Zr3Al2 was studied experimentally, and its thermal conductivity equals 15.7 W/(m K).

As measured, PbTe (thermoelectric grade, p- or n-type, 450 K) is found to have a thermal conductivity of 2.3 W/(m K).